formula, source, shear modulus [GPa]
"Al (fcc, maximum over crystal directions)", experimental, 28.4